Values from experiment

In the laboratory, AgCd (Im-3m, β (A2), high-temperature phase, above 440 °C) shows a unit cell of a = 3.38 Å. In the laboratory, K0.48Na0.48Li0.04Nb0.96Bi0.04O3 (ceramic, perovskite, monoclinic cell) shows a unit cell of a = 3.97 Å, b = 3.96 Å, c = 4 Å. According to lab measurements, FeO (face-centred cubic) has a unit cell of a = 4.28 Å. In the laboratory, PuAl4 (UAl4 type) shows a unit cell of b = 6.26 Å.